Measured properties

As measured, B5Mo1.69Zr0.31 (P6/mmm, C32) is found to have a superconducting temperature of 11.2 K.
As measured, SmBaSrCu3O7 is found to have a superconducting temperature of 84 K.